Experimental results

When LiTaO3 (Li out-diffusion, for Li, in the basal plane, 1423 K) is measured, the diffusion coefficient is 4e-09 cm²/s.
Researchers measured Au (approximate value, for Pt, 1173 K) and found that its diffusion coefficient is 6.7e-11 cm²/s.
When GaAs (concentration-dependent, value at surface concentration, doped-oxide ZnO-SiO2 source, for Zn, 873 K) is measured, the diffusion coefficient is 1.6e-12 cm²/s.
When GaAs (diffused through SiO2 film, for Te, 1273 K) is measured, the diffusion coefficient is 1e-13 cm²/s.
When Ge (intrinsic diffusion, close to melting point, for Ge) is measured, the diffusion coefficient is 6e-12 cm²/s.